composition	piezoelectric coefficient e22 (experimental) [C/m²]
LiNbO3 (R3c)	2.43